Reported measurements

compound & method & refractive index \\
\hline
AgI (at 589 nm, α (iodyrite), hexagonal, in the basal plane) & experiment & 2.2 \\
AgBr (infrared ATR crystal) & experiment & 2.2 \\
CaBe2(PO4)2 (Pmmm, at 589 nm, hurlbutite, middle principal value) & experiment & 1.6 \\
Se (at 10000 nm, trigonal, constant from 9 to 23 um, in the basal plane, 300 K) & experiment & 2.8 \\
CsCr(SO4)2(H2O)12 (at 589 nm, 298 K) & experiment & 1.5 \\
Ba2NaNb5O15 (at 532 nm, orthorhombic, tungsten bronze type, along a) & experiment & 2.4 \\
KAlSi3O8 (at 589 nm, orthoclase, natural yellow crystal, least principal value) & experiment & 1.5 \\
ZrO2 (P21/c, at 589 nm, baddeleyite, middle principal value) & experiment & 2.2 \\
Si (at 1107 nm, at the band-gap wavelength, 300 K) & experiment & 3.5 \\
SiO2 (amorphous, at 185.5 nm, 298 K) & experiment & 1.6 \\
TiO2 (P42/mnm, at 589 nm, rutile, typical value, along c) & experiment & 2.9 \\
TiO2 (at 589 nm, orthorhombic, greatest principal value, 298 K) & experiment & 2.7 \\
LiNaSO4 (along c) & experiment & 1.5 \\
SiO2 (at 486.1 nm, quartz, in the basal plane, 291 K) & experiment & 1.5 \\
Ca5(AsO4)3OH (at 589 nm, in the basal plane) & experiment & 1.7 \\
Mn3B7O13Cl (at 589 nm, greatest principal value) & experiment & 1.7 \\